{"formula": "NiS (P63/mmc, NiAs type, just below the metal-insulator transition, for Ni, 260 K)", "source": "measured", "ordered moment [μB]": 1.5}